Values from experiment

Co (at normal volume (V/V0 = 1)) | measured | Grüneisen parameter 2
ReO3 (cubic, from measured expansion, bulk modulus and heat capacity, 300 K) | measured | Grüneisen parameter 0.25